Reported measurements

Sn (gray tin, Gamma8 band) | lab-measured | hole mass 0.2 m_e
GaN | lab-measured | hole mass 0.96 m_e
Si (Fd-3m, diamond, split-off) | lab-measured | hole mass 0.29 m_e
Ge (density-of-states, heavy and light bands combined) | lab-measured | hole mass 0.38 m_e